Reported measurements

## KCl (cubic, 250 K)
Measured results
thermal conductivity: 8.5 W/(m K)

## Ca0.9Yb0.1MnO3 (970 K)
Measured results
thermal conductivity: 1.6 W/(m K)

## Pb (473 K)
Measured results
thermal conductivity: 33 W/(m K)

## CePO4 (P21/c, monazite, 298 K)
Measured results
thermal conductivity: 3.1 W/(m K)

## Cu2Se (approximate, at the alpha-beta transition near 400 K, 400 K)
Measured results
thermal conductivity: 0.2 W/(m K)

## Si3N4 (ceramic, commercial dense grade Ceralloy 147A, 323 K)
Measured results
thermal conductivity: 31 W/(m K)

## SiO2 (amorphous, film, evaporated, low density 2040 kg/m3, 298 K)
Measured results
thermal conductivity: 0.72 W/(m K)

## Co0.88Ir0.12Sb3 (approximate, total, nearly temperature independent, 500 K)
Measured results
thermal conductivity: 3 W/(m K)

## ReSi1.75 (monoclinic, vacancy-ordered C11b derivative, twinned domains; axes of parent C11b lattice, along [100], 298 K)
Measured results
thermal conductivity: 5 W/(m K)

## Gd3Sc2Ga3O12 (garnet, Nd,Cr-codoped)
Measured results
thermal conductivity: 6 W/(m K)

## Al2O3 (1073 K)
Measured results
thermal conductivity: 12 W/(m K)

## TiN0.79 (ceramic, 10-12% porosity, 1200 K)
Measured results
thermal conductivity: 26 W/(m K)

## U0.8Pu0.2O2 (772 K)
Measured results
thermal conductivity: 3.5 W/(m K)

## Pu (α, 298 K)
Measured results
thermal conductivity: 5.2 W/(m K)

## Si3N4 (ceramic, hot-pressed, typical value, 298 K)
Measured results
thermal conductivity: 29 W/(m K)

## Co (573 K)
Measured results
thermal conductivity: 69 W/(m K)